Measured properties

According to lab measurements, SnI4 has a heat of fusion of 4.6 kcal/mol. According to lab measurements, Na2SO4 has a heat of fusion of 5.67 kcal/mol. According to lab measurements, P (white) has a heat of fusion of 0.155 kcal/mol. In the laboratory, Na (bcc) shows a heat of fusion of 0.63 kcal/mol. According to lab measurements, SiO2 (α) has a heat of fusion of 2.04 kcal/mol. In the laboratory, Gd shows a heat of fusion of 2.39 kcal/mol. According to lab measurements, KI has a heat of fusion of 5.7 kcal/mol. According to lab measurements, Pt has a heat of fusion of 5.3 kcal/mol. In the laboratory, TiCl4 shows a heat of fusion of 2.24 kcal/mol. In the laboratory, Pr shows a heat of fusion of 1.65 kcal/mol. According to lab measurements, Pu has a heat of fusion of 0.68 kcal/mol. In the laboratory, H2O (ice, at 0 C) shows a heat of fusion of 1.44 kcal/mol. In the laboratory, H2S (I) shows a heat of fusion of 0.568 kcal/mol. According to lab measurements, Sb (metallic) has a heat of fusion of 4.74 kcal/mol. In the laboratory, HI shows a heat of fusion of 0.6863 kcal/mol. According to lab measurements, LiCl has a heat of fusion of 4.75 kcal/mol. In the laboratory, Ti4O7 shows a heat of fusion of 54 kcal/mol. In the laboratory, K2S4 shows a heat of fusion of 3.4 kcal/mol. In the laboratory, K shows a heat of fusion of 0.532 kcal/mol. According to lab measurements, TeO2 has a heat of fusion of 7 kcal/mol. According to lab measurements, SnBr4 has a heat of fusion of 3.15 kcal/mol. According to lab measurements, TlBr has a heat of fusion of 3.9 kcal/mol. In the laboratory, CsMnCl3 shows a heat of fusion of 15.7 kcal/mol. In the laboratory, BiCl3 shows a heat of fusion of 5.65 kcal/mol.